Reported measurements

| composition | second-harmonic coefficient [pm/V], measured |
|---|---|
| KNbO3 (d31) | -11.3 |
| LiB3O5 (at 1064 nm, d32, axes XYZ = a,c,b) | 0.85 |
| KNbO3 (d15) | -11.3 |
| SiO2 (α, quartz, d11) | 0.3 |
| YAl3(BO3)4 (at 1040 nm, d11, Yb-doped) | 1.42 |
| NH4H2PO4 (d36) | 0.503 |
| NH4H2PO4 (at 1058.2 nm, d14) | 0.553 |
| BaB2O4 (β, d31) | -0.19 |